Values from experiment

[measured] PtI2 (for Pt-I): bond length = 2.597 Å
[measured] (XeF5)2PdF6 (equatorial F, for Xe-F): bond length = 1.843 Å
[measured] LaB6 (Pm-3m, CaB6 type, between B6 octahedra, for B-B, 298 K): bond length = 1.659 Å
[measured] Fe3(SO4)4(H2O)14 (P-1, roemerite, Fe(1)-O(10), Fe2+ site, for Fe-O): bond length = 2.118 Å
[measured] Te2O4(HNO3) (in nitrate group, for N-O): bond length = 1.25 Å
[measured] Ca9Si6O18(OH)6(H2O)8 (jennite, average over Ca coordination polyhedra, for Ca-O): bond length = 2.412 Å
[measured] Ag6Mo10O33 (P-1, shortest of the Mo-O distances, for Mo-O): bond length = 1.69 Å
[measured] Cd(Hg2)2Hg3O4(CrO4)2 (P-1, Hg2-O6, mercurous dumbbell, for Hg-O): bond length = 2.192 Å
[measured] Al2NiO4 (Fd-3m, spinel, for Ni-O): bond length = 1.95 Å
[measured] BaSO4 (for Ba-O, 1283 K): bond length = 3.023 Å
[measured] PbCl2 (PbCl2 type, for Pb-Cl): bond length = 2.86 Å
[measured] K2MoOF5(H2O) (terminal oxo bond, for Mo-O): bond length = 1.66 Å
[measured] TmAs (Fm-3m, NaCl type (B1), for Tm-As): bond length = 2.86 Å
[measured] Tl (Im-3m, β (bcc, W type), phase stable above 503 K, for Tl-Tl): bond length = 3.36 Å
[measured] Fe2B (I4/mcm, Al2Cu type, shortest Fe-Fe distance, 8h-8h, for Fe-Fe): bond length = 2.45 Å
[measured] Ce (P63/mmc, hcp, for Ce-Ce, 298 K): bond length = 3.62 Å
[measured] Ne (Fm-3m, fcc, for Ne-Ne): bond length = 3.13 Å
[measured] La0.5Ca0.5Mn0.9Cu0.1O3 (Pnma, powder, orthorhombic perovskite, shortest Mn-O(2) bond, nominal composition, for Mn-O, 300 K): bond length = 1.9149 Å
[measured] K2CuCl3 (Pnma, shortest of three distances, for Cu-Cl): bond length = 2.31 Å
[measured] CdTe (F-43m, zincblende, from the lattice constant, for Cd-Te): bond length = 2.8063 Å
[measured] Al0.015V0.985O2 (T (triclinic), short distance in V(2) chain, for V-V, 298 K): bond length = 2.819 Å
[measured] ZrI4 (α, shortest (terminal) of three M-X distances in the MX6 octahedron, for Zr-I): bond length = 2.696 Å
[measured] NiP2 (C2/c, PdP2 type, one of two bonds, for P-P, 298 K): bond length = 2.221 Å
[measured] Ni (extrapolated to 0 K, for Ni-Ni): bond length = 2.49 Å
[measured] FeSi2 (tetragonal, for Fe-Si): bond length = 2.31 Å
[measured] NaNO2 (Immm, I, for N-O, 498 K): bond length = 1.214 Å
[measured] Mg(NH2BH3)2(NH3) (P21/c, monoclinic, shorter of two Mg-N bonds to amidoborane, for Mg-N): bond length = 2.104 Å
[measured] MgS (Fm-3m, NaCl type (B1), for Mg-S): bond length = 2.596 Å
[measured] Co3(AsO4)2 (P21/c, As(1)-O(14), for As-O): bond length = 1.67 Å
[measured] AuXe2(Sb2F11)2 (cis isomer, F-bridged to Sb, for Au-Xe): bond length = 2.66 Å
[measured] FeP4 (monoclinic, average over the six metal-P bonds, for Fe-P): bond length = 2.259 Å
[measured] Fe2SiO4 (Pnma, olivine, second Fe site, one of six bonds, for Fe-O): bond length = 2.126 Å